## SiO2 (amorphous, fused silica, silica optical fiber)
Experimental results
Poisson's ratio: 0.17

## V (873 K)
Experimental results
Poisson's ratio: 0.36

## Ti (purity above 99%, 296 K)
Experimental results
Poisson's ratio: 0.37

## AlN (ceramic, hot-pressed, 99% dense, 298 K)
Experimental results
Poisson's ratio: 0.24